Values from experiment

RhSn2 (I4/mcm, C16, phase stable above 500 C) by measurement -> unit cell a = 6.41 Å, c = 5.66 Å
NaErF4 (P-6, hexagonal, low-temperature) by measurement -> unit cell a = 5.96 Å, c = 3.51 Å
WP (MnP type) by measurement -> unit cell a = 5.73 Å, b = 3.25 Å, c = 6.23 Å
Dy2Co3Ga9 (Y2Co3Ga9 type) by measurement -> unit cell b = 7.36 Å, c = 9.39 Å
LiCu2O2 by measurement -> unit cell a = 5.73 Å, b = 2.86 Å, c = 12.4 Å
CaFeSi2O6 (hedenbergite) by measurement -> unit cell a = 9.85 Å, b = 9.02 Å, c = 5.26 Å
CaRhO3 (post-perovskite (CaIrO3 type)) by measurement -> unit cell a = 3.1 Å, b = 9.86 Å, c = 7.26 Å
Na2Ca4Al10Si26O72(H2O)28 (stilbite) by measurement -> unit cell a = 13.64 Å, b = 18.24 Å, c = 11.27 Å
DyFeO3 (orthorhombic perovskite) by measurement -> unit cell a = 5.3 Å, b = 5.6 Å, c = 7.62 Å
Y3Co11B4 (P6/mmm, Ce3Co11B4 type, 298 K) by measurement -> unit cell a = 5.04 Å, c = 9.85 Å
BaMnF4 (298 K) by measurement -> unit cell a = 5.98 Å, b = 15.1 Å, c = 4.22 Å
Pb4K(PO4)3 (apatite) by measurement -> unit cell a = 9.81 Å, c = 7.28 Å
SmCrO3 (orthorhombic) by measurement -> unit cell a = 5.37 Å
TiO2 (P42/mnm, rutile, 1173 K) by measurement -> unit cell a = 4.62 Å, c = 2.99 Å
Sr2.04La0.96Mn2O7 (powder, n = 2 Ruddlesden-Popper, majority phase of biphasic sample, composition inferred from phase fractions, 298 K) by measurement -> unit cell a = 3.87 Å, c = 20 Å
PuAl2 (Fd-3m, Cu2Mg type) by measurement -> unit cell a = 7.85 Å
Cu2ZnGeS4 (wurtz-stannite, 300 K) by measurement -> unit cell a = 7.5 Å, b = 6.47 Å, c = 6.18 Å
Er2Ni21B6 (Fm-3m, 298 K) by measurement -> unit cell a = 10.64 Å
KCu4S3 (P4/mmm, KCu4S3 type) by measurement -> unit cell a = 3.91 Å, c = 9.28 Å
SrAlSi4N7 by measurement -> unit cell a = 11.74 Å, b = 21.39 Å, c = 4.97 Å
BaCoZnTi2Fe8O19 (P63/mmc, polycrystal, M-type hexaferrite (magnetoplumbite)) by measurement -> unit cell a = 5.87 Å, c = 23.33 Å
MgO (cF8) by measurement -> unit cell a = 4.21 Å
Gd (hexagonal) by measurement -> unit cell a = 3.64 Å, c = 5.78 Å
NdCo4B (P6/mmm, CeCo4B type, 298 K) by measurement -> unit cell a = 5.11 Å